Values from experiment

| compound | unit cell, experimental |
|---|---|
| Be2Fe (P63/mmc, C14 (MgZn2 type)) | a = 4.212 Å, c = 6.853 Å |
| MnO2 (P42/mnm, pyrolusite (β, rutile type), approximate, rounded value) | a = 4.4 Å |